formula	unit cell (measured)
CsTiSi2O6.5 (Ia-3d, pollucite)	a = 13.842 Å
Sm3Co11B4 (P6/mmm, Ce3Co11B4 type, 298 K)	c = 9.796 Å
ZrMo2 (Fd-3m, MgCu2 type)	a = 7.581 Å
Be (P63/mmc, hcp, along a)	a = 2.28 Å
Pb4MnFe(VO4)4(H2O)2 (brackebuschite)	a = 8.92 Å, b = 6.16 Å, c = 7.69 Å
CuGaSe2 (I-42d, chalcopyrite)	a = 5.607 Å, c = 10.99 Å
(Na2O)1.93(Al2O3)11 (P63/mmc, beta alumina, undoped, excess Na compensated by interstitials)	c = 22.38 Å
LuCo3B2 (P6/mmm, 298 K)	a = 4.959 Å, c = 3.035 Å
ThC0.8H0.4 (hexagonal)	a = 3.8 Å, c = 6.24 Å
CdGa2S4 (I-4)	a = 5.53 Å
Mg3Si2O5(OH)4 (clino-antigorite)	a = 5.3 Å, b = 9.26 Å
Cu0.3Mg0.7Ga2O4 (Fd-3m, powder, spinel)	a = 8.293 Å